The conduction band of ZnGeP2 lies 2.2 eV above its valence band.

Ba3GeS5 is a semiconductor. Its forbidden gap is 3.0 eV.